Co | measured | transverse speed of sound 3.04 km/s
CsI (Pm-3m, polycrystal, CsCl structure, derived from elastic constants and density, VRH average) | measured | transverse speed of sound 1.267 km/s
LiH (polycrystal, 7Li isotope, 298 K) | measured | transverse speed of sound 6.7 km/s
Y3Al5O12 | measured | transverse speed of sound 4.95 km/s
CaF2 (fluorite, isotropic polycrystalline average) | measured | transverse speed of sound 3.62 km/s
Na0.76Ca0.24Al1.24Si2.76O8 (plagioclase, displacement along [-101], along [101]) | measured | transverse speed of sound 3.48 km/s
BaMnF4 (orthorhombic, polarised along a, along c, 298 K) | measured | transverse speed of sound 2.71 km/s
ZnS (F-43m, zincblende, along [111]) | measured | transverse speed of sound 2.59 km/s
SrTiO3 (cubic, along [111], 298 K) | measured | transverse speed of sound 4.703 km/s
KAlSi3O8 (orthoclase) | measured | transverse speed of sound 3.09 km/s
SiC (P63mc, 6H, along [100]) | measured | transverse speed of sound 7.1 km/s
Mg1.86Fe0.14SiO4 (olivine, displacement along [100], along [011]) | measured | transverse speed of sound 4.876 km/s